Li62Na30Al92Si100O384 (Fd-3, zeolite X, dehydrated, 548 K) by measurement -> unit cell a = 24.75 Å
TmVO4 (I41/amd, zircon) by measurement -> unit cell a = 7.07 Å, c = 6.26 Å
EuVO3 (orthorhombic perovskite, Pbnm, 298 K) by measurement -> unit cell a = 5.36 Å, b = 5.62 Å, c = 7.64 Å
NH4Cl0.711Br0.289 (powder, solid) by measurement -> unit cell a = 3.93 Å
Ni2MnGa (cubic austenite) by measurement -> unit cell a = 5.82 Å
LiH (Fm-3m, rock-salt, natural lithium, 673 K) by measurement -> unit cell a = 4.16 Å
KNO3 (calcite type (NaNO3 structure), hexagonal cell, 608 K) by measurement -> unit cell a = 5.41 Å, c = 20.59 Å
Cr7Te8 (monoclinic Cr7Se8 type, F2/m setting) by measurement -> unit cell a = 13.81 Å, b = 7.97 Å, c = 12.47 Å
Cu3As (hexagonal) by measurement -> unit cell a = 7.09 Å, c = 7.23 Å
ICl3 (triclinic cell containing one I2Cl6) by measurement -> unit cell a = 5.71 Å, b = 10.88 Å, c = 5.48 Å
SnSe (α, 300 K) by measurement -> unit cell b = 4.19 Å, c = 4.44 Å
U4O9 (β, fluorite subcell; true cell edge is 4 times this, 338 K) by measurement -> unit cell a = 5.44 Å
Ga2PbGeS6 (orthorhombic) by measurement -> unit cell c = 11.6 Å
Lu2Fe14B by measurement -> unit cell a = 8.71 Å, c = 11.88 Å
Pb3Fe2(PO4)4 (monoclinic) by measurement -> unit cell a = 9.01 Å, b = 9.06 Å, c = 9.31 Å
Er2Tc2O7 (Fd-3m, pyrochlore) by measurement -> unit cell a = 10.19 Å